## CsAlSi2O6 (pollucite, cubic)
Experimental results
unit cell: a = 13.77 Å

## Cs4Sn5S12(H2O)2 (orthorhombic, alternative axis setting)
Experimental results
unit cell: a = 13.11 Å, b = 16.24 Å, c = 14.23 Å

## EuCu2P2 (I4/mmm, powder, ThCr2Si2 type, about 13% Cu deficient, 298 K)
Experimental results
unit cell: a = 4.12 Å, c = 9.59 Å

## TiIr (tetragonally distorted CsCl type)
Experimental results
unit cell: a = 2.92 Å, c = 3.47 Å

## Mg12Nd (β, body-centred tetragonal, equilibrium precipitate in Mg-Nd alloy)
Experimental results
unit cell: a = 10.3 Å, c = 5.93 Å

## AsCo0.10Cr0.90 (MnP type, 293 K)
Experimental results
unit cell: a = 5.6 Å, b = 3.44 Å, c = 6.19 Å

## Na0.2Ca0.8Al1.8Si2.2O8 (bytownite)
Experimental results
unit cell: a = 8.17 Å, b = 12.87 Å, c = 14.18 Å

## Er2GeS5 (hexagonal)
Experimental results
unit cell: a = 9.73 Å, c = 5.83 Å